Laboratory data

compound	linear thermal expansion coefficient (lab-measured) [10⁻⁶/K]
Cu (polycrystal, oxygen-free copper, 99.95% Cu, 298 to 573 K)	17.6
CaWO4 (along a, 80 to 300 K)	7.9
K (bcc, 293 K)	83
La5Ge3 (above polymorphic transformation, 793 to 1293 K)	11.3
Ba2MgWO6 (Fm-3m, cubic perovskite, 298 to 1473 K)	12
SiC (ceramic, sintered ceramic of density 3.1 g/cm3)	3.9
KBr (cubic, 1000 K)	72.4
Ce2Mg3(NO3)12(H2O)24 (trigonal, in the basal plane, 120 K)	13.6